Experimental results

Task: give the experimental result for K2CS3(H2O).
Answer: monoclinic angle β 95.42 °

Task: give the experimental result for CaFeSi2O6 (hedenbergite).
Answer: monoclinic angle β 104.33 °

Task: give the experimental result for CsTbP2O7.
Answer: monoclinic angle β 104.28 °

Q: What monoclinic angle β has been measured for LiAlSi2O6 (spodumene)?
A: 110 °.

Task: give the experimental result for BaMn(PO3)4.
Answer: monoclinic angle β 90.57 °

Q: What monoclinic angle β has been measured for Ca(Al2Si4)O12(H2O)4 (laumontite)?
A: 111 °.

Q: What monoclinic angle β has been measured for Cs2Mn(NH2)4 (monoclinic)?
A: 95 °.

Q: What monoclinic angle β has been measured for ErK(PO3)4 (type IV)?
A: 128.89 °.

Q: What monoclinic angle β has been measured for Mo4O11 (monoclinic)?
A: 94.28 °.

Q: What monoclinic angle β has been measured for Ni3.3Te2 (monoclinic superstructure of Cu2Sb type (mP10))?
A: 91.2 °.

Task: give the experimental result for HfF4 (powder, monoclinic, alternative cell setting with monoclinic angle 126.1 deg).
Answer: monoclinic angle β 126.1 °

Q: What monoclinic angle β has been measured for Na3InAs2 (monoclinic)?
A: 92.6 °.

Task: give the experimental result for CaFeSi2O6 (clinopyroxene).
Answer: monoclinic angle β 105.33 °

Task: give the experimental result for H2SO4.
Answer: monoclinic angle β 111.4 °

Q: What monoclinic angle β has been measured for Na2SO4(H2O)10 (mirabilite)?
A: 107.8 °.

Q: What monoclinic angle β has been measured for Na5Ti4AlSi7O26(H2O)3 (vinogradovite)?
A: 101 °.

Task: give the experimental result for Y2SiO5 (I2/a setting).
Answer: monoclinic angle β 102.65 °

Task: give the experimental result for Al13Fe4 (λ, monoclinic).
Answer: monoclinic angle β 107.71 °

Q: What monoclinic angle β has been measured for Pr2SiO4Te (β, monoclinic)?
A: 94.307 °.

Task: give the experimental result for Pb3Al10SiO20.
Answer: monoclinic angle β 90 °

Task: give the experimental result for Mg2CaAl2Mn(PO4)4(OH)2(H2O)8 (whiteite-(CaMnMg), monoclinic).
Answer: monoclinic angle β 112.59 °

Task: give the experimental result for CoAl2(SO4)4(H2O)22 (wupatkiite).
Answer: monoclinic angle β 100.3 °

Task: give the experimental result for Mg3Cl2(OH)4(H2O)4.
Answer: monoclinic angle β 101.55 °

Task: give the experimental result for Rb1.8P8W24O88 (sub-cell; true cell A2/m has doubled b and c).
Answer: monoclinic angle β 114.22 °